Experimental results

Experiment gives CaCO3 (aragonite, 299 K) a unit cell of a = 5.741 Å, b = 7.968 Å, c = 4.959 Å.
Experiment gives YFe5.8Al6.2 (I4/mmm, ThMn12 type) a unit cell of a = 8.76 Å, c = 4.91 Å.
Experiments find that CeErPbSi2S8 (trigonal) has a unit cell of a = 8.917 Å, c = 26.312 Å.
Experiment gives Zr0.8Mn2.2 (P63/mmc, C14, baked) a unit cell of c = 8.149 Å.
Experiments find that TmRuB2 (orthorhombic LuRuB2 type) has a unit cell of a = 5.831 Å, b = 5.254 Å, c = 6.299 Å.
Experiment gives LaGe0.5Al1.5 (P6/mmm, AlB2 type, approximate composition, end of homogeneity range) a unit cell of a = 4.35 Å, c = 4.42 Å.
Experiments find that La2S3 (I-43d, γ, Th3P4-defect structure) has a unit cell of a = 8.726 Å.
Experiments find that Ni(H2O)4((VO)(PO4))2 (I4/mmm) has a unit cell of a = 6.251 Å, c = 13.338 Å.
Experiment gives Na2Mg(SO4)2(H2O)4 (bloedite) a unit cell of a = 11.09 Å, b = 8.2 Å, c = 5.5 Å.
Experiment gives RuSb2 (loellingite, 298 K) a unit cell of c = 3.18 Å.
Experiments find that NaSiON has a unit cell of a = 5.346 Å, b = 7.186 Å, c = 4.823 Å.
Experiments find that ZnWO4 (MgWO4 type) has a unit cell of a = 4.68 Å, b = 5.73 Å, c = 4.95 Å.